formula & method & saturation magnetisation [T] \\
\hline
Fe (film, bcc, typical of evaporated or sputtered films) & experiment & 2.011 \\
NiFe2O4 (Fd-3m, inverse spinel, saturation flux density, 290 K) & experiment & 0.3 \\
Ni50Mn35.5In14.5 (polycrystal, annealed ribbon, 100 K) & experiment & 0.197 \\
Fe (99.99% pure, saturation induction, 298 K) & experiment & 2.16 \\
MgFe2O4 (Fd-3m, spinel, 293 K) & experiment & 0.15 \\
Eu3Fe5O12 (Ia-3d, garnet, bulk, 303 K) & experiment & 0.1172 \\
Er3Fe5O12 (Ia-3d, garnet, 300 K) & experiment & 0.1154 \\
Co88Fe12 (film) & experiment & 2 \\
Fe (commercial-purity iron) & experiment & 2.158 \\
Fe0.512Ni0.488 ({100}<100> textured) & experiment & 1.55 \\
DyFeO3 (orthoferrite, weak net moment of canted antiferromagnet) & experiment & 0.0128 \\
Sm2Fe17N2.94 (R-3m, Th2Zn17 type, 298 K) & experiment & 1.51 \\
Co75Si15B10 (amorphous) & experiment & 0.7 \\
BaFe12O19 (P63/mmc, M-type hexagonal ferrite, magnetoplumbite type, approximate value) & experiment & 0.4 \\
Ni (fcc, bulk saturation flux density, 293 K) & experiment & 0.62 \\
Fe (Im-3m, bcc, 0 K) & experiment & 2.17 \\
NiFe2O4 (298 K) & experiment & 0.33 \\
Sm2Fe17N3 & experiment & 1.55 \\
Ni0.8041Fe0.1557Cr0.0401 & experiment & 0.78 \\
CuFe2O4 (Fd-3m, spinel, 0 K) & experiment & 0.201 \\
Fe (bcc, 300 K) & experiment & 2.161 \\
Y1.88Eu0.20Ca0.92Fe4.08Ge0.92O12 (Ia-3d, film, garnet, nominal composition, LPE film) & experiment & 0.0165 \\
GdCo5 (P6/mmm, CaCu5 type, 298 K) & experiment & 0.36 \\
BaFe12O19 (film, magnetoplumbite, as-grown PLD-seeded LPE film on GaN/Al2O3) & experiment & 0.41 \\
Fe (polycrystal, saturation induction, commercial magnetic iron sheet) & experiment & 2.15 \\
Y2.1Ca0.9Fe4.15V0.45In0.4O12 (Ia-3d, ceramic, garnet, 300 K) & experiment & 0.125 \\
Fe (over 99.9% pure, 298 K) & experiment & 2.15 \\
Sm2Fe17N3 (N content 3-δ, nearly full occupancy, 298 K) & experiment & 1.54 \\
Sm2(Co0.3Fe0.7)17 & experiment & 1.63 \\
Fe0.66Co0.34 (about 35 wt% Co, 298 K) & experiment & 2.4 \\
Y2.6Sm0.4Ga1.2Fe3.8O12 (film, nominal composition, epitaxial garnet film) & experiment & 0.0167 \\
MgFe2O4 (spinel) & experiment & 0.113 \\